Measured properties

Q: What core-level binding energy has been measured for Os (M2 (3p1/2), for Os)?
A: 2792 eV.